Experimental results

C (graphene, two-layer graphene, in the basal plane) by measurement -> Young's modulus 1040 GPa
KCl (along [100]) by measurement -> Young's modulus 36.5 GPa
AlN (hexagonal) by measurement -> Young's modulus 345 GPa
Ir (in tension) by measurement -> Young's modulus 510 GPa
Pb (polycrystal, rolled) by measurement -> Young's modulus 16 GPa
Ni (whisker, tensile along whisker axis) by measurement -> Young's modulus 200 GPa
Ag (polycrystal, 673 K) by measurement -> Young's modulus 67 GPa
Fe (298 K) by measurement -> Young's modulus 203.1 GPa
BN (ceramic, hexagonal, hot-pressed, parallel to pressing direction, 1273 K) by measurement -> Young's modulus 11 GPa
Fe3O4 (polycrystal, cubic, polycrystal average from single-crystal data, 293 K) by measurement -> Young's modulus 230 GPa
Ni (polycrystal, demagnetised, zero field, without internal stresses) by measurement -> Young's modulus 207.5 GPa
Hf (298 K) by measurement -> Young's modulus 140 GPa
SiO2 (amorphous, fused silica fibre) by measurement -> Young's modulus 72 GPa
Al (293 K) by measurement -> Young's modulus 70.5 GPa
La (hcp) by measurement -> Young's modulus 34 GPa
Pu (α-Pu) by measurement -> Young's modulus 92.7 GPa